Experimental results

SiO2 (amorphous, fused quartz, over 99.5% SiO2) was studied experimentally, and its Young's modulus equals 72.5 GPa.
Mo2C (β, hexagonal) was studied experimentally, and its Young's modulus equals 533 GPa.
Al (along [100]) was studied experimentally, and its Young's modulus equals 62.7 GPa.
Nb (bcc, 293 K) was studied experimentally, and its Young's modulus equals 100 GPa.
BN (ceramic, hexagonal) was studied experimentally, and its Young's modulus equals 84 GPa.
As measured, Ru (annealed) is found to have a Young's modulus of 422 GPa.
As measured, Be2C (1373 K) is found to have a Young's modulus of 206.43 GPa.
Co (in tension) was studied experimentally, and its Young's modulus equals 211 GPa.